In the laboratory, Cs (Im-3m, A2 (bcc), to A1 (fcc), 298 K) shows a transition pressure of 24 kbar.

In the laboratory, Tl (ϵ, to high-pressure form, presumed fcc (α), 298 K) shows a transition pressure of 37 kbar.

In the laboratory, KCl (Fm-3m, NaCl type, to CsCl structure) shows a transition pressure of 19 kbar.

In the laboratory, NiSO4 (VI, to NiSO4 VII, read from phase diagram, 933 K) shows a transition pressure of 108 kbar.